Laboratory data

According to lab measurements, C (graphene, CVD graphene, before chemical doping) has a work function of 4.5 eV. In the laboratory, ZnO (film, ALD film) shows a work function of 4.8 eV. In the laboratory, K shows a work function of 2.2 eV. According to lab measurements, Ta (polycrystal) has a work function of 4.2 eV.